Measured properties

In the laboratory, MnCl2 (R-3m, CdCl2 type, 298 K) shows a formation enthalpy of -115 kcal/mol.